Reported measurements

Experiments find that ZnO (P63mc) has a unit cell of a = 3.25 Å, c = 5.21 Å. Experiment gives Pu (Fm-3m, δ, fcc A1, 623 K) a unit cell of a = 4.64 Å.